[lab-measured] CsAlSi2O6 (pollucite): density = 2.9 g/cm³
[lab-measured] Pt (printed as specific gravity): density = 21.45 g/cm³
[lab-measured] (NH4)2SO4 (specific gravity 60/60 F, 289 K): density = 1.769 g/cm³
[lab-measured] BaB6 (Pm-3m, D2_1): density = 4.25 g/cm³
[lab-measured] Nd2S3 (Pnma): density = 5.487 g/cm³
[lab-measured] Zn(BrO3)2(H2O)6: density = 2.566 g/cm³
[lab-measured] CdO (amorphous, 293 K): density = 6.95 g/cm³
[lab-measured] Si3N4 (P31c, α, X-ray density): density = 3.186 g/cm³
[lab-measured] EuSi2 (tetragonal): density = 5.5 g/cm³
[lab-measured] W2C (298 K): density = 17.2 g/cm³
[lab-measured] RbAuF4 (I4/mcm, powder, KBrF4 type, X-ray density): density = 5.25 g/cm³
[lab-measured] Si3N4 (amorphous, film, LPCVD at 800 C, about 5 at.% H): density = 3.1 g/cm³
[lab-measured] AgIn5S8 (Fd-3m, spinel, experimental, not X-ray): density = 4.85 g/cm³
[lab-measured] Ar (solid, solid at melting point, 83.8 K): density = 1.622 g/cm³
[lab-measured] MnO (Fm-3m, manganosite, specific gravity of mineral, 298 K): density = 5.364 g/cm³
[lab-measured] TiCl3 (298 K): density = 2.66 g/cm³
[lab-measured] CsSCN (Pnma, orthorhombic): density = 2.98 g/cm³
[lab-measured] FeO(OH) (γ, lepidocrocite, 298 K): density = 3.972 g/cm³
[lab-measured] Nb2C (orthorhombic, theoretical (fully dense)): density = 7.85 g/cm³
[lab-measured] NaPO3: density = 2.476 g/cm³
[lab-measured] (NH4)3FeCl5 (Pnma, powder): density = 1.7 g/cm³
[lab-measured] CaDy2Te4 (CaHo2Se4 type, rhombohedral): density = 6.08 g/cm³
[lab-measured] Ar (solid, 77 K): density = 1.7 g/cm³
[lab-measured] Bi (initial density of shock samples): density = 9.836 g/cm³
[lab-measured] GaP (F-43m, zincblende, 300 K): density = 4.14 g/cm³
[lab-measured] CdInSe2 (tetragonal): density = 4.97 g/cm³
[lab-measured] MnS (Fm-3m, halite type): density = 4.07 g/cm³
[lab-measured] Al2(PO4)(OH)3 (C2/m, augelite, 295 K): density = 2.696 g/cm³
[lab-measured] Cu2HgSnSe4 (tetragonal, calculated from lattice parameters): density = 6.514 g/cm³
[lab-measured] AlPO4 (P3121, berlinite): density = 2.616 g/cm³
[lab-measured] Ar (solid, 34 K): density = 1.77 g/cm³
[lab-measured] Hf (theoretical (fully dense), 298 K): density = 13.36 g/cm³